Measured properties

- Cd (hcp, 298 K): standard entropy (lab-measured) 51.8 J/(mol K)